Np was studied experimentally, and its melting point equals 644 °C.